Reported measurements

formula & method & Curie temperature [K] \\
\hline
Gd0.50Er0.50NiAl & experiment & 25 \\
Ni (cubic) & experiment & 631 \\
Gd & experiment & 293 \\
HoFe10V2 (I4/mmm, ThMn12 type) & experiment & 525 \\
Ni (approximate) & experiment & 630 \\
La1.2Sr1.8Mn2O7 (I4/mmm) & experiment & 120 \\
Fe7Se8 (NiAs-type) & experiment & 448 \\
Ni2MnGa0.80Fe0.20 & experiment & 392 \\
Nd5Fe18B18 (Pccn, η, orthorhombic Nowotny phase) & experiment & 13 \\
Co0.075Ni0.925Fe2O4 & experiment & 871 \\
La0.67Ba0.33Mn0.95Sn0.05O3 & experiment & 340 \\
MnFe2O4 (spinel) & experiment & 550 \\
Fe0.513Co0.487 & experiment & 1250 \\
La0.6Sr0.4MnO3 (ceramic, approximate, oxygen content near 3) & experiment & 360 \\
Ho2Co7B3 & experiment & 333 \\
U0.54Pt0.46 & experiment & 30 \\